Measured properties

Task: give the experimental result for NiO (293 K).
Answer: density 6.69 g/cm³

Q: What density has been measured for SeO2 (selenolite, calculated from X-ray cell)?
A: 4.16 g/cm³.